{"formula": "ZnO (load 0.49 N)", "source": "measured", "microindentation hardness [GPa]": 3.15}
{"formula": "TiB2 (P6/mmm, C32)", "source": "measured", "microindentation hardness [GPa]": 34}